Reported measurements

## Ge (Fd-3m, diamond)
Measured results
static permittivity: 15.6

## KAl2(AlSi3O10)(OH)2 (muscovite, at 1 GHz, natural mica)
Measured results
static permittivity: 7

## CuBr (F-43m, zincblende)
Measured results
static permittivity: 6.6

## BeO (ceramic, at 10 GHz, 94% dense)
Measured results
static permittivity: 6.7

## CaCO3 (calcite, static (infinite wavelength), in the basal plane)
Measured results
static permittivity: 8.78

## Na0.5K0.5NbO3 (ceramic, poled, along poling axis, constant stress)
Measured results
static permittivity: 496

## Si3N4 (amorphous, film, gate dielectric, 25-75 nm thick)
Measured results
static permittivity: 7

## LiNbO3 (clamped, congruent, undoped, along a, 298 K)
Measured results
static permittivity: 62

## BaTiO3 (in the basal plane)
Measured results
static permittivity: 1600

## KI
Measured results
static permittivity: 4.9

## BaTiO3 (film, RF sputtered on Pt)
Measured results
static permittivity: 1680

## BaZrO3 (ceramic, at 7 GHz)
Measured results
static permittivity: 40

## MgO (periclase, 10^2-10^8 Hz, 298 K)
Measured results
static permittivity: 9.65

## Na2WO4 (ceramic, microwave frequency, cold sintered, optimised sintering and heat treatment)
Measured results
static permittivity: 5.7

## KH2PO4 (tetragonal, along a, 298 K)
Measured results
static permittivity: 42

## Pb3MgNb2O9 (ceramic, perovskite, under 5 MV/m bias field, along polarisation direction)
Measured results
static permittivity: 3000